Reported measurements

[lab-measured] SiO2 (α-quartz): piezoelectric coefficient d25 = -0.73 pC/N